Laboratory data

composition & method & isomer shift [mm/s] \\
\hline
SnTe (125Te, against ZnTe, for Te) & experiment & 0.23 \\